Experiments find that PbFe12O19 (P63/mmc, magnetoplumbite) has a unit cell of c = 23.07 Å.
Experiments find that NbCo2 (Fd-3m, C15) has a unit cell of a = 6.76 Å.
Experiment gives AcH2 (Fm-3m, fluorite) a unit cell of a = 5.67 Å.
Experiments find that GdOOH (P-421m, tetragonal) has a unit cell of a = 5.656 Å, c = 5.552 Å.
Experiments find that NaMnF3 (powder, distorted perovskite) has a unit cell of a = 5.747 Å.
Experiment gives C (P63/mmc, 2H graphite) a unit cell of a = 2.47 Å, c = 6.724 Å.
Experiment gives MgTe (P63mc, wurtzite (B4)) a unit cell of a = 4.53 Å, c = 7.36 Å.
Experiment gives Nb1.09S2 (R-3m) a unit cell of a = 3.33 Å, c = 17.869 Å.
Experiments find that C60 (polycrystal, 3D-polymerized body-centred orthorhombic, phase B, quenched from 12 GPa, 770 K) has a unit cell of a = 8.69 Å, c = 12.71 Å.
Experiments find that N2 (P213, cubic, 21 K) has a unit cell of a = 5.67 Å.
Experiments find that Ba(In0.67W0.33)O3 (ordered perovskite) has a unit cell of a = 8.321 Å.
Experiments find that Ag3Al (beta' (beta-Mn type)) has a unit cell of a = 6.92 Å.